compound, source, density [g/cm³]
"Pd2As (P-62m, β, Fe2P type (C22), directly measured density)", experimental, 10.33
"Be2C (fibre, given as relative density)", experimental, 2.44
"Zn(NH3)4Mo(O2)4 (I-4, directly measured, not X-ray density)", experimental, 2.3
"CrP (electrolytic crystals, specific gravity, 300 K)", experimental, 5.5
ZnMoO4(H2O)2 (P21), experimental, 3.38
"Cu3As (I-43d, domeykite, calculated from X-ray cell)", experimental, 7.93
"U6O17(H2O)10 (ianthinite, calculated from X-ray cell)", experimental, 4.99
LiCl, experimental, 2.06